Laboratory data

Task: give the experimental result for Fe2O3 (R-3c, hematite, 1400 K).
Answer: volume thermal expansion coefficient 47.91 10⁻⁶/K